Measured properties

CaCeMg2AlSi3O11F(OH) (dollaseite-(Ce), natural mineral, mixed rare earths) was studied experimentally, and its monoclinic angle β equals 114.31 °.
NbCl5 (monoclinic) was studied experimentally, and its monoclinic angle β equals 90.6 °.
CsHg(SCN)3 (monoclinic) was studied experimentally, and its monoclinic angle β equals 108.39 °.
NiCO3(H2O)6 (hellyerite) was studied experimentally, and its monoclinic angle β equals 94 °.
LiRbPO3F was studied experimentally, and its monoclinic angle β equals 90.77 °.
As measured, RbHg(SCN)3 (monoclinic) is found to have a monoclinic angle β of 115.2 °.
Al(BH4)3(NH3BH3) (β) was studied experimentally, and its monoclinic angle β equals 107.69 °.
As measured, Mg4Si6O15(OH)2(H2O)2 (sepiolite anhydride) is found to have a monoclinic angle β of 90 °.
As measured, PbK2P2O7 (high-temperature form, monoclinic) is found to have a monoclinic angle β of 113.91 °.
Na8Eu2(Ge2S6)2 (monoclinic) was studied experimentally, and its monoclinic angle β equals 107.16 °.
As measured, RbBiGeS4 (monoclinic, 153 K) is found to have a monoclinic angle β of 109.08 °.
Ca4Si2O7F2 (cuspidine) was studied experimentally, and its monoclinic angle β equals 110 °.